Values from experiment

compound & method & unit cell \\
\hline
(NH4)2MnF6 (powder, hexagonal, K2MnF6 type) & experiment & a = 5.91 Å, c = 9.55 Å \\
CsVCrF6 (Fd-3m, RbNiCrF6 type) & experiment & a = 10.436 Å \\
Na4SnS4 (tetragonal, first modification) & experiment & a = 13.841 Å, c = 27.423 Å \\
WO3 (tetragonal, phase stable above 730 C) & experiment & c = 3.92 Å \\
Ca4Al2(OH)14(H2O)6 (β, pseudohexagonal cell) & experiment & a = 5.7 Å, c = 7.86 Å \\
BaMn8O16 (hollandite) & experiment & a = 10.026 Å, b = 2.878 Å, c = 9.729 Å \\
Na2Mg3Al2Si8O22(OH)2 (glaucophane I, tremolite type) & experiment & c = 5.273 Å \\
Co1.9Mn1.1O4 (Fd-3m, cubic spinel, 298 K) & experiment & a = 8.295 Å \\
As2Te3 (monoclinic) & experiment & a = 14.357 Å, b = 4.02 Å, c = 9.899 Å \\
CdY2S4 (Fd-3m, spinel) & experiment & a = 11.216 Å \\
ZnFe2O4 (Fd-3m, powder, spinel, fine-grained, crystallites about 60 nm) & experiment & a = 8.442 Å \\
Co2Ta (P63/mmc, C14) & experiment & a = 4.838 Å, c = 7.835 Å \\
Nd2Zr3(MoO4)9 & experiment & a = 9.804 Å, c = 58.467 Å \\
CaCO3 (powder, hexagonal axes, phase in biochar gasified at 700 C) & experiment & a = 4.991 Å, c = 17.079 Å \\
Lu3Al5O12 (undoped) & experiment & a = 11.917 Å \\
NaNH4SeO4(H2O)2 (phase I, orthorhombic, 298 K) & experiment & a = 8.405 Å, b = 13.137 Å, c = 6.287 Å \\
AlDy2 (Co2Si type) & experiment & a = 6.54 Å, b = 5.08 Å, c = 9.4 Å \\
EuBaCo2O5.54 (polycrystal, layered perovskite, orthorhombic, solid state reaction) & experiment & a = 3.911 Å, c = 7.554 Å \\
Th0.37Na0.63B6 (cubic solid solution) & experiment & a = 4.142 Å \\
TaS2 (1T) & experiment & a = 3.36 Å, c = 5.9 Å \\
Mg3Si2O5(OH)4 (chrysotile) & experiment & a = 5.3 Å, b = 9.1 Å, c = 7.32 Å \\
Ca (Im-3m, bcc, high-temperature allotrope) & experiment & a = 4.48 Å \\
ZnSiAs2 (I-42d, chalcopyrite, 300 K) & experiment & a = 5.612 Å, c = 10.887 Å \\
Mg1.4Fe1.2Sn0.4O4 (Fd-3m, spinel, slowly cooled) & experiment & a = 8.477 Å \\